compound, source, refractive index
"Na2Mg2(Si2O5)3 (at 589 nm, middle principal value)", experimental, 1.542
"Be2Ca(PO4)2 (at 589 nm, greatest principal value)", experimental, 1.604
"CaCO3 (R-3c, at 656.3 nm, calcite, relative to air, in the basal plane, 291 K)", experimental, 1.6544
"CdSe (at 3390 nm, hexagonal (6mm), along c)", experimental, 2.471
"AlO(OH) (Cmcm, at 589 nm, boehmite, least principal value)", experimental, 1.649
"BaCuSi4O10 (P4/ncc, at 589 nm, effenbergerite, along c)", experimental, 1.593
"SiO1.91N0.10 (amorphous, film, PECVD at 380 C, may contain hydrogen)", experimental, 1.52
"ZnSe (approximate, infrared transmission region)", experimental, 2.4
"CaF2 (polycrystal, at 2000 nm, fluorite)", experimental, 1.42
"MnSO4(H2O)5 (at 589 nm, jokokuite, middle principal value)", experimental, 1.51
"Ba6Ti2Nb8O30 (at 435.8 nm, tetragonal tungsten bronze, in the basal plane)", experimental, 2.448
"NH4NO3 (Pmmn, at 502 nm, orthorhombic, stable -18 to 32 C, middle principal value)", experimental, 1.623
"SnO2 (at 470 nm, bulk)", experimental, 2
"NH4MgPO4(H2O)6 (at 589 nm, greatest principal value)", experimental, 1.504
Na2H2P2O7 (single listed value), experimental, 1.51
"BaTiO3 (amorphous, film, as-deposited, isotropic)", experimental, 1.91
"Na7(AsO4)2F(H2O)19 (at 589 nm, cubic)", experimental, 1.4693
"CaF2 (at 589.3 nm, 297 K)", experimental, 1.4338
"CdS (at 625 nm, hexagonal, along c)", experimental, 2.478
"SiO2 (at 589 nm, quartz, mean of highest and lowest indices)", experimental, 1.55
"CaSiO3 (at 589 nm, wollastonite, mean over optical directions)", experimental, 1.627
"NaCl (polycrystal, press-forged, infrared)", experimental, 1.5
"ZnS (at 589 nm, wurtzite, greatest principal value)", experimental, 2.378
"InP (F-43m, sphalerite)", experimental, 3.37
"LiNbO3 (at 694 nm, along c, 293 K)", experimental, 2.19
"Ti (at 1090 nm, 293 K)", experimental, 3.5
"KAlSi3O8 (at 589 nm, microcline (amazonite), least principal value)", experimental, 1.522
"CdS (hexagonal, far infrared, constant over 100-1000 um, along c)", experimental, 3.27
KBr (at 5000 nm), experimental, 1.532
"HfO2 (film, sputtered film, middle of transparent range)", experimental, 2
BaF2 (mid-IR optics), experimental, 1.39
"CaSO4 (at 589 nm, β-anhydrite III, greatest principal value)", experimental, 1.556